compound	unit cell (experimental)
NdCo2.7Ga2.3 (HoNi2.6Ga2.4 type)	a = 8.87 Å, c = 4.11 Å